Experiments find that Al (fit to specific heat near half the Debye temperature, calorimetric) has a Debye temperature of 398 K.
Experiments find that Ti2GeC (211 MAX phase, calorimetric) has a Debye temperature of 625 K.
Experiments find that Fe (Im-3m, bcc, calorimetric, 0 K) has a Debye temperature of 457 K.
Experiment gives Si a Debye temperature of 668 K.
Experiment gives CsI (from measurements near half the Debye temperature) a Debye temperature of 102 K.
Experiment gives Ca (calorimetric) a Debye temperature of 226 K.
Experiments find that LaNiAl (calorimetric) has a Debye temperature of 228 K.
Experiments find that FeSb2 (from temperature dependence of isomer shift, Debye approximation) has a Debye temperature of 380 K.
Experiment gives Si (Fd-3m, diamond, calorimetric) a Debye temperature of 700 K.
Experiment gives Fe (computed from measured sound speeds, elastic) a Debye temperature of 465 K.
Experiments find that Al2O3 (R-3c, corundum, elastic, 298 K) has a Debye temperature of 1033 K.
Experiment gives Rh0.9Cu0.1 (calorimetric) a Debye temperature of 339 K.
Experiments find that K (fit where Cv is about half the Dulong-Petit value, calorimetric) has a Debye temperature of 100 K.
Experiments find that Si (Fd-3m, diamond, 290 K) has a Debye temperature of 689 K.
Experiments find that KI (calorimetric) has a Debye temperature of 130.1 K.
Experiments find that Ag (from heat capacity at T near the Debye temperature, calorimetric) has a Debye temperature of 220 K.
Experiments find that As2O3 (determined at T about half the Debye temperature, calorimetric) has a Debye temperature of 140 K.
Experiment gives Na (effective value at T near half the Debye temperature, calorimetric) a Debye temperature of 150 K.
Experiments find that Cu (fitted to specific heat curve, calorimetric) has a Debye temperature of 309 K.
Experiments find that KCl (from elastic intensity versus temperature, diffraction) has a Debye temperature of 202 K.
Experiment gives Tb (P63/mmc, hcp, diffraction, 298 K) a Debye temperature of 178 K.
Experiment gives SnTe (calorimetric) a Debye temperature of 130 K.
Experiment gives Al (calorimetric) a Debye temperature of 426 K.
Experiments find that V (Im-3m, A2) has a Debye temperature of 399.3 K.